Laboratory data

- Zn(H2O)6SnF6 (J6_1 type): unit cell (measured) a = 9.73 Å, c = 10.21 Å
- NH4H2AsO4 (298 K): unit cell (measured) c = 7.718 Å
- PtS (tP4): unit cell (measured) a = 3.47 Å
- Ta0.28B0.72 (P6/mmm, AlB2 type, high-boron composition of TaB2 phase): unit cell (measured) a = 3.057 Å
- Ta5Si3 (P63/mcm, D8_8): unit cell (measured) a = 7.47 Å, c = 5.23 Å
- NH4Mn8O16 (I4/m, hollandite type): unit cell (measured) a = 9.865 Å, c = 2.849 Å
- MnAl2(PO4)2(OH)2(H2O)8 (kastningite): unit cell (measured) a = 10.205 Å, b = 10.504 Å, c = 7.01 Å
- (PbS)1.12VS2 (monoclinic misfit layer, VS2 sublattice): unit cell (measured) b = 3.256 Å